Values from experiment

Q: What longitudinal speed of sound has been measured for C (Fd-3m, diamond, along [111])?
A: 19 km/s.

Task: give the experimental result for AlB12 (ceramic).
Answer: longitudinal speed of sound 13 km/s

Task: give the experimental result for Cr0.2Mn0.2Fe0.4Ni0.2 (polycrystal, fcc).
Answer: longitudinal speed of sound 5.5 km/s

Q: What longitudinal speed of sound has been measured for Fe2.28Mg0.63Ca0.09Al2Si3O12 (Ia-3d, garnet, along [001])?
A: 8.6 km/s.

Task: give the experimental result for Mg (hexagonal, along [100], 293 K).
Answer: longitudinal speed of sound 5.8 km/s

Q: What longitudinal speed of sound has been measured for Mn1.62Fe1.38Al2Si3O12 (Ia-3d, garnet, along [110])?
A: 8.5 km/s.

Q: What longitudinal speed of sound has been measured for HgTe (along [100], 290 K)?
A: 2.6 km/s.

Task: give the experimental result for Ni2SiO4 (olivine, Hill average of single-crystal constants, 298 K).
Answer: longitudinal speed of sound 7.4 km/s